Values from experiment

Ti2AlN (along a) by measurement -> linear thermal expansion coefficient 8.6 10⁻⁶/K
As38.7Se61.3 (amorphous) by measurement -> linear thermal expansion coefficient 19 10⁻⁶/K
Zn (393 K) by measurement -> linear thermal expansion coefficient 31 10⁻⁶/K
Cu (conductor-grade copper) by measurement -> linear thermal expansion coefficient 17 10⁻⁶/K
AlN (powder, along c, 298 K) by measurement -> linear thermal expansion coefficient 3.4 10⁻⁶/K
Sc (α (hcp), along c) by measurement -> linear thermal expansion coefficient 15 10⁻⁶/K
Al2SiO5 (andalusite, along c, 298 to 1273 K) by measurement -> linear thermal expansion coefficient 2.3 10⁻⁶/K
UO2 (fcc, 273 to 1773 K) by measurement -> linear thermal expansion coefficient 10 10⁻⁶/K
Cr2O3 (273 to 1473 K) by measurement -> linear thermal expansion coefficient 7.4 10⁻⁶/K
Fe (α, bcc, mean coefficient, 298 K) by measurement -> linear thermal expansion coefficient 12 10⁻⁶/K
Rh (273 to 323 K) by measurement -> linear thermal expansion coefficient 9 10⁻⁶/K
KBr (rocksalt) by measurement -> linear thermal expansion coefficient 38 10⁻⁶/K
Al2O3 (in the basal plane, 473 K) by measurement -> linear thermal expansion coefficient 7.4 10⁻⁶/K
CdSe (P63mc, hexagonal, along a) by measurement -> linear thermal expansion coefficient 4.1 10⁻⁶/K
ZrO2 (tetragonal, yttria-stabilised, along c) by measurement -> linear thermal expansion coefficient 11 10⁻⁶/K
Pr0.4Ce0.55Gd0.05O2 (Fm-3m, ceramic, fluorite, oxygen-deficient (O2-δ), 98% dense, includes expansion from oxygen loss on heating, 298 to 1073 K) by measurement -> linear thermal expansion coefficient 20 10⁻⁶/K